Laboratory data

Task: give the experimental result for Al5SiO9.5 (mullite, 298 K).
Answer: elastic constant C23 135 GPa

Q: What elastic constant C23 has been measured for U (α, 298 K)?
A: 107.6 GPa.